Values from experiment

compound	linear thermal expansion coefficient (experimental) [10⁻⁶/K]
C (polycrystal, graphite, pyrographite, oriented crystallites, in the basal plane)	0.66
Sr0.5Ca0.5Zr4P6O24 (NaZr2P3O12 (NZP) type, along c)	1.1
Pu (P21/m, polycrystal, α, simple monoclinic, 350 K)	49.4
BaZrO3 (298 to 1273 K)	8.52